Measured properties

compound, source, Young's modulus [GPa]
"MoSi2 (ceramic, 0-5% porosity, 294 K)", measured, 345
Nd, measured, 42.2
"Cr (Im-3m, polycrystal, bcc, recrystallized, swaged, arc cast electrolytic chromium, 873 K)", measured, 200
Be (fibre), measured, 300
"Si3N4 (ceramic, hot-pressed, MgO additive)", measured, 317
"Si3N4 (film, LPCVD silicon nitride film, CMOS process)", measured, 195
"FeAl (Pm-3m, B2)", measured, 261
"Al5.1Li3Cu (icosahedral quasicrystal, 298 K)", measured, 87
Ag (fcc), measured, 75.5
"SiC (hexagonal, 293 K)", measured, 480
Ag0.9Cd0.1, measured, 60
BeO (hexagonal), measured, 380
"Al2O3 (whisker, along whisker axis)", measured, 430
"Cd (hexagonal, in the basal plane)", measured, 81.34
"Cu (approximate, depends on sample preparation)", measured, 124
"ZrO2 (ceramic, sintered, 5% porosity)", measured, 152
"Nb2Be17 (hexagonal, 1644 K)", measured, 172
"Cr (whisker, along whisker axis)", measured, 242
Ca (α (fcc)), measured, 19.6
"TaSi2 (ceramic, 1533 K)", measured, 340
"SiO2 (amorphous, silica glass)", measured, 68.9
"Si3N4 (ceramic, hot-pressed, typical value)", measured, 310
"Al2O3 (R-3c, ceramic, α, implant grade, >99.7% purity, 3.6 um grains)", measured, 400
Re (297 K), measured, 469
"V (isotropic aggregate, 293 K)", measured, 128
"SiO2 (amorphous, silica glass, 823 K)", measured, 79.3
"Ti0.745Al0.255 (P63/mmc, α2-Ti3Al (DO19), 300 K)", measured, 144
"As2S3 (amorphous, 298 K)", measured, 15.9
"Si (finite-element analysis of load-displacement data, 803 K)", measured, 126
"Mo2C ((0001) face, cph (L'_3), unannealed, average on plane, accurate to about 10%)", measured, 528.58
SiC (reinforcing fibre in composites), measured, 481
"TiN (film, plasma enhanced magnetron sputtered coating)", measured, 333.7